Reported measurements

When K3Li2Nb5O15 (at 632.8 nm, tungsten bronze, r13; Nb-rich crystal, 53.5 mol% Nb2O5) is measured, the Pockels coefficient is 8 pm/V.

When Ba2NaNb5O15 (at 633 nm, r42, at zero frequency) is measured, the Pockels coefficient is 92 pm/V.

When BaTiO3 (r42, 303 K) is measured, the Pockels coefficient is 820 pm/V.

When LiTaO3 (r42, clamped, 298 K) is measured, the Pockels coefficient is 20 pm/V.

Researchers measured KH2PO4 (at 546 nm, r41) and found that its Pockels coefficient is 8.8 pm/V.

When GaAs (at 1150 nm, r41, 298 K) is measured, the Pockels coefficient is 1.43 pm/V.

When CuGaS2 (I-42d, at 3390 nm, r63, 298 K) is measured, the Pockels coefficient is 1.05 pm/V.

When NH4H2PO4 (r41, sign not determined) is measured, the Pockels coefficient is 23.1 pm/V.

Researchers measured LiNbO3 (at 633 nm, trigonal, r22, clamped) and found that its Pockels coefficient is 3.4 pm/V.

When KH2PO4 (r41 = r52) is measured, the Pockels coefficient is 8.77 pm/V.

Researchers measured LiNbO3 (at 633 nm, r22, unclamped, recommended value) and found that its Pockels coefficient is 6.4 pm/V.

When CdSe (at 3390 nm, hexagonal (6mm), r13, clamped) is measured, the Pockels coefficient is 1.8 pm/V.

Researchers measured ZnTe (r41) and found that its Pockels coefficient is 4 pm/V.

When NH4H2PO4 (at 546 nm, tetragonal, r63, unclamped) is measured, the Pockels coefficient is 8.56 pm/V.

Researchers measured NH4H2PO4 (tetragonal, point group -42m, r41, magnitude (sign negative)) and found that its Pockels coefficient is 23.1 pm/V.

Researchers measured LiNbO3 (at 3390 nm, r42, clamped) and found that its Pockels coefficient is 23 pm/V.